compound	unit cell (measured)
ThOF2 (D0_6)	a = 4.05 Å, c = 7.3 Å
NaAl(SO4)2 (powder, orthorhombic)	a = 5.38 Å, b = 12.35 Å, c = 8.46 Å
Na3P (P63/mmc, Na3As type)	a = 4.99 Å
Hg2Cl2 (powder, 303 K)	a = 4.485 Å, c = 10.955 Å
SiO2 (coesite)	a = 7.14 Å, b = 12.45 Å, c = 7.17 Å
LiCrGeO4 (spinel)	a = 8.2 Å
ErNi3Al16 (orthorhombic)	a = 3.96 Å, b = 15.63 Å, c = 26.81 Å
LiNiPO4 (olivine)	a = 10.03 Å, b = 5.853 Å, c = 4.68 Å
CeO1.651 (bcc)	a = 11.126 Å
TmS	a = 5.41 Å
ThHg (fcc)	a = 4.8 Å
K2OsF6 (powder, hexagonal)	a = 5.8 Å, c = 4.62 Å